Laboratory data

Fe0.67V0.33 (minimum of the liquidus) by measurement -> melting point 1468 °C
SmBr3 by measurement -> melting point 640 °C
BaZrSiO5 (powder) by measurement -> melting point 1538 °C
CaSc2O4 by measurement -> melting point 2200 °C
Hf5Si3 by measurement -> melting point 2299 °C
KNO3 by measurement -> melting point 334.3 °C
B10H14 (C2/c) by measurement -> melting point 98.78 °C
CaCl2 (crystallisation temperature on cooling) by measurement -> melting point 772 °C
Sr by measurement -> melting point 772 °C
S by measurement -> melting point 115.21 °C
PtSn4 (incongruent) by measurement -> melting point 505 °C
GdI2.04 (impure phase) by measurement -> melting point 831 °C
NaBH4 (Fm-3m, face-centred cubic) by measurement -> melting point 505 °C
UB2 (P6/mmm, AlB2 type, approximate) by measurement -> melting point 2400 °C
Re2O7 by measurement -> melting point 297.5 °C
Na3Hg2 (incongruent (peritectic)) by measurement -> melting point 123 °C
(SiCl4)(AsCl3) by measurement -> melting point -29.5 °C
YN (Fm-3m, NaCl type) by measurement -> melting point 2570 °C
BeO by measurement -> melting point 2540 °C
Bi2Se3 (congruent) by measurement -> melting point 706 °C
Mg(VO3)2 (incongruent) by measurement -> melting point 750 °C
P4S3 (orthorhombic) by measurement -> melting point 174 °C
MnSi by measurement -> melting point 1270 °C
UO2(NO3)2(H2O)6 (Cmcm) by measurement -> melting point 59.5 °C